Lanthanum nickel dicarbide (LaNiC₂) is a metal, with no band gap.

LaPtBN is a metal, with no band gap.